composition, source, refractive index
"PbSO4 (at 589 nm, anglesite, greatest principal value)", measured, 1.895
"CaF2 (mid-range infrared, rounded)", measured, 1.4
Y3Al5O12 (at 550 nm), measured, 1.85
"LiB3O5 (Pna21, at 404.7 nm, middle principal value)", measured, 1.6216
"CaMg(CO3)2 (R-3, at 589 nm, dolomite, in the basal plane, 298 K)", measured, 1.681
"CaAl3(PO4)2(OH)5(H2O) (R-3m, at 589 nm, crandallite, fibrous natural mineral, in the basal plane)", measured, 1.618
"SiO2 (P42/mnm, at 589 nm, stishovite, mean over directions)", measured, 1.81
"Na2HPO4(H2O)7 (at 535 nm, monoclinic, greatest principal value)", measured, 1.4552
"Ge (Fd-3m, at 1900 nm, diamond cubic, 300 K)", measured, 4.1202
"Pb0.596Si0.404O1.404 (amorphous, at 632.8 nm, quenched PbO-SiO2 glass)", measured, 2.021
"LiAlSi2O6 (at 589 nm, spodumene, middle principal value)", measured, 1.67
"ZnO (powder, white pigment, average index)", measured, 2.02
"CaV4O10(H2O)5 (P-1, at 589 nm, melanovanadite, least principal value)", measured, 1.73
"Al(UO2)2(VO4)2(OH)(H2O)11 (C2/c, at 589 nm, vanuralite, middle principal value)", measured, 1.85
"Na2Mg6Si8O22F2 (at 589 nm, NaMg-fluorrichterite (amphibole), greatest principal value)", measured, 1.596
Al0.67Ga0.33As (at 1550 nm), measured, 3.04
"ZnS (at 1500 nm, Irtran 2 material)", measured, 2.2706
"KNO3 (at 687 nm, orthorhombic, middle principal value)", measured, 1.4988
"Ni2SiO4 (at 589 nm, least principal value)", measured, 1.976
"RbI (Fm-3m, at 486 nm, rock-salt)", measured, 1.6672
"KBr (at 546 nm, 293 K)", measured, 1.5639
"Zn2SiO4 (willemite, natural mineral)", measured, 1.691
"SrHPO4 (at 589 nm, orthorhombic, least principal value)", measured, 1.608
"Li4SiO4 (at 589 nm, orthorhombic, single value)", measured, 1.6